{"formula": "Ca(UO2)2(SiO3OH)2(H2O)5 (beta-uranophane)", "source": "measured", "unit cell": "a = 13.966 Å, b = 15.443 Å, c = 6.632 Å"}
{"formula": "SiO2 (Fd-3m, β-cristobalite, cubic cell description)", "source": "measured", "unit cell": "a = 7.17 Å"}
{"formula": "SmCrO3 (orthorhombic)", "source": "measured", "unit cell": "a = 5.364 Å"}
{"formula": "NbSi2 (P6222, CrSi2 type)", "source": "measured", "unit cell": "a = 4.795 Å, c = 6.589 Å"}
{"formula": "Cu3Pb2O2(NO3)2(SeO3)2 (orthorhombic)", "source": "measured", "unit cell": "a = 5.884 Å, b = 12.186 Å, c = 19.371 Å"}
{"formula": "NaAlSi3O8 (plagioclase (albite), synthetic, triclinic)", "source": "measured", "unit cell": "a = 8.171 Å, b = 12.872 Å, c = 7.108 Å"}
{"formula": "Cs6InAs3 (monoclinic)", "source": "measured", "unit cell": "a = 10.469 Å, b = 6.356 Å, c = 12.208 Å"}
{"formula": "Al3Fe (monoclinic)", "source": "measured", "unit cell": "a = 15.49 Å, b = 8.08 Å, c = 12.48 Å"}
{"formula": "SrCoO2.5 (brownmillerite)", "source": "measured", "unit cell": "a = 15.778 Å, b = 5.574 Å, c = 5.47 Å"}
{"formula": "Dy6C2OI9 (P6/m, 293 K)", "source": "measured", "unit cell": "a = 20.242 Å, c = 12.992 Å"}
{"formula": "Al2O3 (gamma, tetragonal)", "source": "measured", "unit cell": "a = 7.95 Å, c = 7.79 Å"}
{"formula": "BaZn(VO)(PO4)2", "source": "measured", "unit cell": "a = 8.814 Å, b = 9.039 Å, c = 18.538 Å"}
{"formula": "LaCu5 (P6/mmm, CaCu5 type)", "source": "measured", "unit cell": "c = 4.086 Å"}
{"formula": "CaHAsO4 (weilite)", "source": "measured", "unit cell": "a = 7.11 Å, b = 6.94 Å, c = 7.15 Å"}
{"formula": "Al13Fe4 (monoclinic Al13Fe4 type)", "source": "measured", "unit cell": "a = 15.489 Å, b = 8.083 Å, c = 12.476 Å"}
{"formula": "Mn3Ge2N4O (P63mc, wurtzite)", "source": "measured", "unit cell": "a = 3.275 Å, c = 5.279 Å"}
{"formula": "HfN (powder, cF8, made by milling Hf in nitrogen)", "source": "measured", "unit cell": "a = 4.53 Å"}
{"formula": "Hg2V2O7 (β, triclinic)", "source": "measured", "unit cell": "a = 8.57 Å, b = 3.58 Å, c = 5.91 Å"}
{"formula": "Zn(NH3)4Mo(O2)4 (I-4)", "source": "measured", "unit cell": "a = 8.523 Å, c = 7.024 Å"}
{"formula": "BeNi (Pm-3m, CsCl type, 298 K)", "source": "measured", "unit cell": "a = 2.62 Å"}
{"formula": "ZnNd6Ge2S14", "source": "measured", "unit cell": "a = 9.996 Å, c = 5.697 Å"}
{"formula": "KAlSiO4 (orthorhombic O1)", "source": "measured", "unit cell": "a = 9.1 Å, b = 15.7 Å, c = 8.6 Å"}
{"formula": "Na3.40Eu2.60InP4 (hexagonal, 200 K)", "source": "measured", "unit cell": "a = 9.496 Å, c = 7.351 Å"}
{"formula": "Fe0.70Ni0.30 (Fm-3m, powder, fcc (γ), after annealing, single-phase, 298 K)", "source": "measured", "unit cell": "a = 3.589 Å"}
{"formula": "Na3As (hP8)", "source": "measured", "unit cell": "a = 5.1 Å"}
{"formula": "Ca (Im-3m, bcc, sample contained 0.1% Mg, 888 K)", "source": "measured", "unit cell": "a = 4.488 Å"}
{"formula": "LiHF2 (R-3m, CsCl2I type)", "source": "measured", "unit cell": "a = 3.003 Å, c = 13.186 Å"}
{"formula": "SrNb2O6 (powder)", "source": "measured", "unit cell": "a = 7.722 Å, b = 5.594 Å, c = 10.986 Å"}
{"formula": "K4SnS4(H2O)4 (triclinic)", "source": "measured", "unit cell": "a = 7.679 Å, b = 7.785 Å, c = 12.202 Å"}
{"formula": "Sc (hex)", "source": "measured", "unit cell": "a = 3.31 Å"}
{"formula": "Mg3Ni20B6 (Fm-3m, C6Cr23 type)", "source": "measured", "unit cell": "a = 10.569 Å"}
{"formula": "CdTiO3 (R-3, ilmenite, low-temperature form)", "source": "measured", "unit cell": "a = 5.248 Å, c = 14.906 Å"}